{"formula": "YBa2Cu3O6.9 (ceramic, orthorhombic, sintered, about 85% dense)", "source": "lab-measured", "thermal conductivity [W/(m K)]": 2.7}
{"formula": "CaF2 (crystal with cracks, 273 K)", "source": "lab-measured", "thermal conductivity [W/(m K)]": 10}
{"formula": "Be3Al2Si6O18 (beryl, crystal orientation unknown, 273 K)", "source": "lab-measured", "thermal conductivity [W/(m K)]": 8.4}
{"formula": "Au0.504Ag0.496 (approximate, composition converted from wt%, 77 K)", "source": "lab-measured", "thermal conductivity [W/(m K)]": 24}
{"formula": "YAlO3 (along b, 202 K)", "source": "lab-measured", "thermal conductivity [W/(m K)]": 17}
{"formula": "Cu2SiS3 (high-temperature modification, sample with excess chalcogen)", "source": "lab-measured", "thermal conductivity [W/(m K)]": 2.3}
{"formula": "Pr (hcp, 300 K)", "source": "lab-measured", "thermal conductivity [W/(m K)]": 12}
{"formula": "ZnSe (polycrystal, CVD)", "source": "lab-measured", "thermal conductivity [W/(m K)]": 18}
{"formula": "K (bcc, 298 K)", "source": "lab-measured", "thermal conductivity [W/(m K)]": 102}
{"formula": "BeO (ceramic, α, ~99% BeO, 3.008 g/cm3, 373 K)", "source": "lab-measured", "thermal conductivity [W/(m K)]": 142}
{"formula": "Al (pure, 293 K)", "source": "lab-measured", "thermal conductivity [W/(m K)]": 231}
{"formula": "Ag (purest, 293 K)", "source": "lab-measured", "thermal conductivity [W/(m K)]": 419}
{"formula": "Ni0.78Cr0.22 (composition converted from weight %, 873.15 K)", "source": "lab-measured", "thermal conductivity [W/(m K)]": 23}
{"formula": "Nb (solid at the melting point, 2750 K)", "source": "lab-measured", "thermal conductivity [W/(m K)]": 78}
{"formula": "Rh (1500 K)", "source": "lab-measured", "thermal conductivity [W/(m K)]": 110}
{"formula": "Au (Fm-3m, at the melting point)", "source": "lab-measured", "thermal conductivity [W/(m K)]": 247}
{"formula": "CaCO3 (R-3c, calcite, along c, 373 K)", "source": "lab-measured", "thermal conductivity [W/(m K)]": 3}
{"formula": "Al2O3 (ceramic, typical structural ceramic, 298 K)", "source": "lab-measured", "thermal conductivity [W/(m K)]": 27}
{"formula": "PbTe (n-type, doped thermoelectric, 670 K)", "source": "lab-measured", "thermal conductivity [W/(m K)]": 1.6}
{"formula": "Cu (polycrystal, fcc, electrolytic copper)", "source": "lab-measured", "thermal conductivity [W/(m K)]": 386}
{"formula": "Ti (150 K)", "source": "lab-measured", "thermal conductivity [W/(m K)]": 27}
{"formula": "SiC (ceramic, pressureless sintered, 873 K)", "source": "lab-measured", "thermal conductivity [W/(m K)]": 55}
{"formula": "KCr(SO4)2(H2O)12 (typical value, depends on purity and specimen size, 1 K)", "source": "lab-measured", "thermal conductivity [W/(m K)]": 3.2}
{"formula": "CaSO4(H2O)2 (gypsum, approximate value for the rock-forming mineral)", "source": "lab-measured", "thermal conductivity [W/(m K)]": 1.3}